Measurements on FeCO3 (R-3c, siderite) yield a density of 3.9 g/cm³.

Measurements on Ag (specific gravity) yield a density of 10 g/cm³.